Values from experiment

compound, source, elastic constant C11 [GPa]
"CdF2 (Fm-3m, fluorite, 300 K)", lab-measured, 186
"Mg1.86Fe0.14SiO4 (olivine, 298 K)", lab-measured, 323.7